Values from experiment

| compound | microindentation hardness [kgf/mm²], experimental |
|---|---|
| WC ((0001) face, hexagonal) | 2100 |
| Ni2Si (293 K) | 440 |